Experimental results

- Zn(ClO4)2(H2O)6 (orthorhombic): density (measured) 2.252 g/cm³
- Lu1.8Y0.2SiO5 (C2/c, Ce-doped): density (measured) 7.11 g/cm³
- Ge0.4Na0.6Sb0.6Te1.6 (cubic, calculated from lattice parameters; quenched, metastable): density (measured) 5.53 g/cm³
- TiO2 (P42/mnm, rutile, specific gravity): density (measured) 4.2 g/cm³
- ThCl4: density (measured) 4.6 g/cm³
- Nb2C (P63/mmc, L'3 type, X-ray density): density (measured) 7.791 g/cm³
- Ca4Mg(HAsO4)2(AsO4)2(H2O)11 (P-1, picropharmacolite): density (measured) 2.62 g/cm³
- SiC (ceramic, hot pressed): density (measured) 3.22 g/cm³
- MnAsO3(OH)(H2O) (krautite): density (measured) 3.31 g/cm³
- TeF6 (82 K): density (measured) 4 g/cm³
- LaF3: density (measured) 5.99 g/cm³
- SmS (Fm-3m, polycrystal, NaCl type): density (measured) 5.69 g/cm³
- UOS (tetragonal): density (measured) 9.644 g/cm³
- LiBH4: density (measured) 0.666 g/cm³
- Zr(SO4)2(H2O) (P-1, γ): density (measured) 2.93 g/cm³
- U (298 K): density (measured) 19.3 g/cm³
- Se (α-monoclinic, 298 K): density (measured) 4.389 g/cm³
- La2(SO4)3(H2O)8: density (measured) 2.82 g/cm³
- CaSO4(H2O)2 (gypsum, specific gravity, commercial pigment or extender grade): density (measured) 2.3 g/cm³
- Ca3Si3O8(OH)2 (P-1, rosenhahnite, X-ray density): density (measured) 2.897 g/cm³
- MgSO4(H2O)7 (epsomite, given as specific gravity): density (measured) 1.67 g/cm³
- CaB2Si2O8 (Pnma, danburite): density (measured) 3 g/cm³
- Nd: density (measured) 6.98 g/cm³
- AlB10: density (measured) 2.537 g/cm³